Reported measurements

In the laboratory, Be2C shows a melting point of 2100 °C.
According to lab measurements, CdGd2Se4 (I-43d, Th3P4 type) has a melting point of 1547 °C.
According to lab measurements, K2TiF6 has a melting point of 899 °C.
According to lab measurements, Co0.58Al0.42 (Pm-3m, B2) has a melting point of 1620 °C.
In the laboratory, TiC (fcc) shows a melting point of 3070 °C.
In the laboratory, Tl4PbS3 (incongruent) shows a melting point of 437 °C.
According to lab measurements, TaN has a melting point of 2950 °C.
According to lab measurements, Cu2Se (approximate) has a melting point of 1130 °C.
In the laboratory, I shows a melting point of 110 °C.
According to lab measurements, Be (β (bcc)) has a melting point of 1289 °C.
According to lab measurements, Li3PO4 has a melting point of 1205 °C.
In the laboratory, YC (incongruent) shows a melting point of 1950 °C.
In the laboratory, K3VCl6 shows a melting point of 722 °C.
In the laboratory, Fe (high purity) shows a melting point of 1536 °C.
In the laboratory, HNO3(H2O) (solid) shows a melting point of -38 °C.
In the laboratory, Pt0.947W0.053 (liquidus, 5 wt% W) shows a melting point of 1845 °C.
According to lab measurements, ThO2 (fluorite) has a melting point of 3300 °C.
According to lab measurements, YBr3 has a melting point of 948 °C.
According to lab measurements, Ar (solid) has a melting point of -189.36 °C.
In the laboratory, AlCl3 (under 1700 mmHg pressure) shows a melting point of 192.6 °C.
In the laboratory, TlPbI3 shows a melting point of 346 °C.
According to lab measurements, NaO2 has a melting point of 552 °C.
According to lab measurements, ZrO2 (stabilised) has a melting point of 2715 °C.
In the laboratory, N3P3ClBr5 shows a melting point of 175 °C.